Experimental results

[measured] PbWO4 (raspite): density = 8.46 g/cm³
[measured] FeAl6: density = 3.407 g/cm³